Co0.2Ni0.1Cu0.1Rh0.3Ir0.3Zr2 (I4/mcm, CuAl2 type) by measurement -> superconducting temperature 7.8 K
ZrTe3 (monoclinic) by measurement -> superconducting temperature 2 K
LaRu3Si2 (LaRu3Si2 type) by measurement -> superconducting temperature 7.6 K
Rh3Y by measurement -> superconducting temperature 1.07 K
La3In by measurement -> superconducting temperature 10.5 K
La0.28Pt0.72 (Fd-3m, C15) by measurement -> superconducting temperature 0.54 K
Nb0.947W0.053 (alloy with 10 wt.% W) by measurement -> superconducting temperature 6.7 K
La0.33Y0.67B6 by measurement -> superconducting temperature 4 K